Measured properties

## InSb (n-type, strongly compensated, ND-NA = 3.6e12 cm-3, 30 K)
Measured results
electron mobility: 150000 cm²/(V s)

## CdTe (film, p-type polycrystalline film, maximum reported)
Measured results
electron mobility: 300 cm²/(V s)

## B (R-3m, β-B)
Measured results
electron mobility: 1 cm²/(V s)

## Ba7.96Ga15.85Ge0.05Sn30.14 (I-43m, 2.2e+19 carriers per cm³, type-VIII clathrate, n-type, Sn flux, Hall, 300 K)
Measured results
electron mobility: 85.3 cm²/(V s)

## Cd3As2 (tetragonal, n-type, pulled crystal, Hall, 297 K)
Measured results
electron mobility: 13650 cm²/(V s)

## CdTe (near-intrinsic impurity level, 300 K)
Measured results
electron mobility: 1050 cm²/(V s)

## Mg2Si (film, 5.2e+16 carriers per cm³, undoped, fine-grained polycrystalline sputtered film on glass, grain-boundary limited, Hall)
Measured results
electron mobility: 5.9 cm²/(V s)

## In2O3 (film, 1.7e+19 carriers per cm³, sol-gel film, Hall)
Measured results
electron mobility: 5.9 cm²/(V s)

## NbCoSb (F-43m, polycrystal, 6.1e+21 carriers per cm³, half-Heusler, hot pressed at 1100 C, 94% dense, Hall, 298 K)
Measured results
electron mobility: 3.3 cm²/(V s)

## ZnO (P63mc, wurtzite, maximum versus temperature, in the basal plane, Hall, 40 K)
Measured results
electron mobility: 2400 cm²/(V s)

## BaSnO3 (Pm-3m, 1e+20 carriers per cm³, cubic perovskite, maximum, degenerate n-type, La-doped, Hall, 298 K)
Measured results
electron mobility: 320 cm²/(V s)

## FeSi2 (β, n-type undoped, heavy electrons of two carrier types, Hall, 37 K)
Measured results
electron mobility: 48 cm²/(V s)

## InSb (ZnS type)
Measured results
electron mobility: 100000 cm²/(V s)

## Al0.4Ga0.6Sb (film, 8.4e+17 carriers per cm³, n-type, Te-doped, in the dark, Hall, 300 K)
Measured results
electron mobility: 182 cm²/(V s)

## ZnO (film, 1.4e+21 carriers per cm³, Ga-doped, APCVD film)
Measured results
electron mobility: 29 cm²/(V s)

## GeSe4 (amorphous, trap-limited drift mobility, drift)
Measured results
electron mobility: 0.1 cm²/(V s)

## ZnIn2S4
Measured results
electron mobility: 100 cm²/(V s)

## Ag2Te (β, cubic)
Measured results
electron mobility: 1100 cm²/(V s)

## GaAs (film, 2.6e+13 carriers per cm³, LPE layer, 33 um thick, Hall, 300 K)
Measured results
electron mobility: 7775 cm²/(V s)

## Si (sputtering target, resistivity 1000 ohm cm)
Measured results
electron mobility: 1100 cm²/(V s)

## InP (2.9e+16 carriers per cm³, n-type, starting material, 293 K)
Measured results
electron mobility: 1570 cm²/(V s)

## In2O3 (film, 2.1e+19 carriers per cm³, nanocrystalline film annealed in H2/N2, grain-boundary limited, Hall)
Measured results
electron mobility: 5.2 cm²/(V s)

## ZnO (film, 5e+20 carriers per cm³, F doped, pulsed laser deposited, Hall, 298 K)
Measured results
electron mobility: 23 cm²/(V s)

## GaAs (n-type, nonuniform Sn-diffused surface layer, 4.4e13 cm-2 sheet carriers, ramped to 950 C, Hall)
Measured results
electron mobility: 2034 cm²/(V s)